As measured, Ni(NO3)2(H2O)2 (lambda anomaly at magnetic ordering, zero field) is found to have a Néel temperature of 4.1 K.
As measured, Zn0.4Ni0.6Cr2O4 (from susceptibility maximum) is found to have a Néel temperature of 30 K.
Cs2IrCl6 (Fm-3m) was studied experimentally, and its Néel temperature equals 0.5 K.
GdB2C2 (tetragonal) was studied experimentally, and its Néel temperature equals 46 K.
PrMnO3 (upper transition N1) was studied experimentally, and its Néel temperature equals 91 K.
La2CuO4 (Cmce, orthorhombic, approximate, strongly sensitive to oxygen stoichiometry) was studied experimentally, and its Néel temperature equals 250 K.
Fe0.4Co0.6Si (P213, B20, helimagnetic ordering temperature) was studied experimentally, and its Néel temperature equals 24 K.
As measured, LaCrO3 (perovskite) is found to have a Néel temperature of 282 K.
LaFeO3 (perovskite, Fe sublattice ordering, slightly canted) was studied experimentally, and its Néel temperature equals 738 K.
LaMnO3 (Pnma, orthorhombic perovskite, approximate; paramagnetic to canted antiferromagnetic) was studied experimentally, and its Néel temperature equals 140 K.
As measured, LiCrO2 (ordered rock salt, approximate) is found to have a Néel temperature of 60 K.
As measured, MnBr2 is found to have a Néel temperature of 2.2 K.